Q: What refractive index has been measured for ZnTe (near the band gap, on its long-wavelength side, 300 K)?
A: 3.1.

Task: give the experimental result for ZnTe (at 633 nm, cubic, point group -43m).
Answer: refractive index 2.99

Task: give the experimental result for (UO3)4(H2O)9 (at 589 nm, schoepite, least principal value).
Answer: refractive index 1.69

Q: What refractive index has been measured for KCl (infrared window material)?
A: 1.46.

Q: What refractive index has been measured for Gd2SiO5?
A: 1.85.

Q: What refractive index has been measured for Bi2OPO4OH (at 589 nm, middle principal value)?
A: 2.06.

Task: give the experimental result for ZnGa2O4 (at 600 nm, spinel).
Answer: refractive index 1.948

Task: give the experimental result for K2TiSi6O15 (P-1, at 589 nm, davanite, middle principal value).
Answer: refractive index 1.684

Q: What refractive index has been measured for CaF2 (Fm-3m, at 760.8 nm, fluorite, 293 K)?
A: 1.431.

Q: What refractive index has been measured for CsI (at 540 nm, Tl-doped)?
A: 1.8.

Q: What refractive index has been measured for SiO2 (amorphous, at 532 nm)?
A: 1.461.

Q: What refractive index has been measured for Ni3(AsO4)2(H2O)8 (at 589 nm, annabergite, monoclinic)?
A: 1.658.

Q: What refractive index has been measured for K2Pt(NO2)3Cl3 (isomer with all NO2 trans to Cl, greatest principal value)?
A: 1.88.

Q: What refractive index has been measured for Ca1.01Fe5.36Mg0.71Mn0.01Si1.96P1.98O16 (R-3m, at 589 nm, harrisonite, along c)?
A: 1.759.

Task: give the experimental result for (NaH2PO3)2(H2O)5 (at 589 nm, least principal value).
Answer: refractive index 1.4193

Q: What refractive index has been measured for BaB2O4 (at 589.3 nm, in the basal plane)?
A: 1.6705.

Q: What refractive index has been measured for Al2PO4(OH)3 (at 589 nm, augelite, birefringent, single value)?
A: 1.58.

Task: give the experimental result for Al4Ta3O13(OH) (simpsonite, greatest principal value).
Answer: refractive index 2.034

Task: give the experimental result for As2Se3 (amorphous).
Answer: refractive index 2.83

Task: give the experimental result for MgF2 (film, visible light).
Answer: refractive index 1.38

Q: What refractive index has been measured for NH4Cr(SO4)2(H2O)12 (at 589 nm, cubic)?
A: 1.4842.

Q: What refractive index has been measured for C (film, diamond, visible)?
A: 2.42.

Task: give the experimental result for AsS (P21/c, at 589 nm, realgar, middle principal value).
Answer: refractive index 2.68

Q: What refractive index has been measured for H2O (ice, yellow light)?
A: 1.3087.

Q: What refractive index has been measured for InSb (at 3500 nm)?
A: 4.02.

Task: give the experimental result for CaVO(Si4O10)(H2O)4 (at 589 nm, pentagonite, least principal value).
Answer: refractive index 1.533

Task: give the experimental result for K2Ce(NO3)5(H2O)2 (at 546.1 nm, least principal value).
Answer: refractive index 1.5041

Task: give the experimental result for CuCl (visible light).
Answer: refractive index 1.93

Task: give the experimental result for RbPu2Cl7 (at 589 nm).
Answer: refractive index 1.8

Q: What refractive index has been measured for NH4Ho(SO4)2(H2O)4 (n_x of biaxial crystal, least principal value)?
A: 1.543.

Task: give the experimental result for LiIO3 (α, in the basal plane).
Answer: refractive index 1.8571

Q: What refractive index has been measured for CaSO4(H2O)2 (C2/c, at 589 nm, gypsum, least principal value)?
A: 1.521.